Values from experiment

[experimental] Ni: heat of fusion = 17.61 kJ/mol
[experimental] Sr(NO3)2: heat of fusion = 41.42 kJ/mol
[experimental] Tm: heat of fusion = 16.82 kJ/mol
[experimental] Tc2O7: heat of fusion = 48.116 kJ/mol
[experimental] Ne (solid): heat of fusion = 0.34 kJ/mol
[experimental] CaAl4: heat of fusion = 78.659 kJ/mol
[experimental] Li2SO4: heat of fusion = 9.3 kJ/mol
[experimental] K2B8O13: heat of fusion = 125.1 kJ/mol
[experimental] CuF2 (P21/c, monoclinic): heat of fusion = 55.2 kJ/mol
[experimental] Ti: heat of fusion = 14.55 kJ/mol
[experimental] CuF2 (monoclinic): heat of fusion = 55.2 kJ/mol
[experimental] Li2SO4: heat of fusion = 8.56 kJ/mol